Measured properties

Ni3Sn2 (298 K) | lab-measured | formation enthalpy -46 kcal/mol
SbI3 (298 K) | lab-measured | formation enthalpy -22.8 kcal/mol
Mg2SiO4 (298 K) | lab-measured | formation enthalpy -512.6 kcal/mol
PbBr2 (3rd law analysis, 298.15 K) | lab-measured | formation enthalpy -66.09 kcal/mol
FeAl2 (298 K) | lab-measured | formation enthalpy -18.9 kcal/mol
CdO | lab-measured | formation enthalpy -66.3 kcal/mol
CsF (Fm-3m, NaCl type, 298 K) | lab-measured | formation enthalpy -131.7 kcal/mol
H4SiO4 (298 K) | lab-measured | formation enthalpy -340.6 kcal/mol
CaF2 (298 K) | lab-measured | formation enthalpy -290.2 kcal/mol
HgS (metacinnabar) | lab-measured | formation enthalpy -12.9 kcal/mol
Ni2Si (298 K) | lab-measured | formation enthalpy -33.6 kcal/mol
P2O5 (298 K) | lab-measured | formation enthalpy -365.83 kcal/mol
Sm2Zr2O7 (298 K) | lab-measured | formation enthalpy -973 kcal/mol
VCl3 (R-3, BiI3 type, 298 K) | lab-measured | formation enthalpy -134 kcal/mol
Ca(IO3)2(H2O)1 (298 K) | lab-measured | formation enthalpy -309.1 kcal/mol
UO2F2 (298 K) | lab-measured | formation enthalpy -399 kcal/mol
(Na2O2)2UO4(H2O)9 (298 K) | lab-measured | formation enthalpy -1225 kcal/mol
TiB2 (298 K) | lab-measured | formation enthalpy -77.4 kcal/mol
PbCO3 (291 K) | lab-measured | formation enthalpy -167.8 kcal/mol
CsF (298 K) | lab-measured | formation enthalpy -133 kcal/mol
As2O3 | lab-measured | formation enthalpy -147.9 kcal/mol
TlCl3(H2O)4 (298 K) | lab-measured | formation enthalpy -367.7 kcal/mol
KNO3 (prismatic) | lab-measured | formation enthalpy -119 kcal/mol
Mo5Si3 (298 K) | lab-measured | formation enthalpy -74.1 kcal/mol
CsO2 (298 K) | lab-measured | formation enthalpy -68.3 kcal/mol
NiCl2(H2O)4 (291 K) | lab-measured | formation enthalpy -363.5 kcal/mol
CoAl (Pm-3m, CsCl type) | lab-measured | formation enthalpy -26.4 kcal/mol
CdTe (300 K) | lab-measured | formation enthalpy -24 kcal/mol
Na2SO4(H2O)10 (monoclinic) | lab-measured | formation enthalpy -1033.5 kcal/mol
ScF3 (298 K) | lab-measured | formation enthalpy -396 kcal/mol
Pd(OH)2 (298 K) | lab-measured | formation enthalpy -92.1 kcal/mol
InP (298 K) | lab-measured | formation enthalpy -22.3 kcal/mol